Laboratory data

Q: What thermal conductivity has been measured for Pd (total, at twice the Debye temperature)?
A: 80 W/(m K).

Q: What thermal conductivity has been measured for SiO2 (quartz, in the basal plane, 373 K)?
A: 5.56 W/(m K).

Q: What thermal conductivity has been measured for Si3N4 (ceramic, pressureless-sintered reference ceramic, 298 K)?
A: 43.3 W/(m K).

Q: What thermal conductivity has been measured for HgI2 (along [001], 298 K)?
A: 0.113 W/(m K).